C (Fd-3m, diamond) was studied experimentally, and its electron mobility equals 2000 cm²/(V s).